Experimental results

Measurements on Na2RbP3O9 (incongruent) yield a melting point of 785 K.
By experiment, one obtains for Pr (cubic) a melting point of 1204 K.
Measurements on SnCl4 (molecular lattice) yield a melting point of 239 K.
By experiment, one obtains for La (β-cubic) a melting point of 1193 K.
By experiment, one obtains for SnS2 (P-3m1, trigonal) a melting point of 1143 K.
By experiment, one obtains for Cs a melting point of 301.2 K.
Measurements on CaFe4O7 yield a melting point of 1503 K.
By experiment, one obtains for SrF2 (Fm-3m, fluorite) a melting point of 1710 K.
By experiment, one obtains for Ar (ccp) a melting point of 84 K.
By experiment, one obtains for SrMg2 (P63/mmc, C14 Laves) a melting point of 953 K.
Measurements on NH4Br (solid) yield a melting point of 815 K.
By experiment, one obtains for Bi2Te3 (rhombohedral) a melting point of 859 K.
By experiment, one obtains for TlBr a melting point of 740 K.
Measurements on Cl2O (solid) yield a melting point of 157.15 K.
Measurements on Co yield a melting point of 1755 K.
Measurements on PbI2 (β) yield a melting point of 669 K.